According to lab measurements, LaF3 (film) has a refractive index of 1.57.
According to lab measurements, NH4H2PO4 (at 450 nm, along c) has a refractive index of 1.487.